Laboratory data

FeO (Fm-3m, wüstite, approximate; slightly nonstoichiometric wüstite, 298 K) by measurement -> zone-centre LO phonon 530 cm⁻¹
AlN (wurtzite, E1 (E perpendicular to c)) by measurement -> zone-centre LO phonon 895 cm⁻¹
CdTe (film, epitaxial layer on InSb(100), 298 K) by measurement -> zone-centre LO phonon 166 cm⁻¹
InN (P63mc, wurtzite, A1) by measurement -> zone-centre LO phonon 590 cm⁻¹
CdTe (unstrained bulk) by measurement -> zone-centre LO phonon 171 cm⁻¹
KI by measurement -> zone-centre LO phonon 139 cm⁻¹
CsBr by measurement -> zone-centre LO phonon 116 cm⁻¹
CdS (P63mc, wurtzite) by measurement -> zone-centre LO phonon 304 cm⁻¹
In0.53Ga0.47As (F-43m, polycrystal, zincblende, InAs-type mode, 298 K) by measurement -> zone-centre LO phonon 233 cm⁻¹
Al0.15Ga0.85N (film, E1, in the basal plane) by measurement -> zone-centre LO phonon 775.1 cm⁻¹
GaAs (semi-insulating, unirradiated, 298 K) by measurement -> zone-centre LO phonon 296.6 cm⁻¹
AgCl (Fm-3m, NaCl type) by measurement -> zone-centre LO phonon 184 cm⁻¹
BeO (P63mc, wurtzite, A1) by measurement -> zone-centre LO phonon 1085 cm⁻¹
EuS (Fm-3m, cubic, 2 K) by measurement -> zone-centre LO phonon 278 cm⁻¹
ZnTe (bulk, unstrained) by measurement -> zone-centre LO phonon 209 cm⁻¹
BaF2 (Fm-3m, fluorite, F1u mode) by measurement -> zone-centre LO phonon 338 cm⁻¹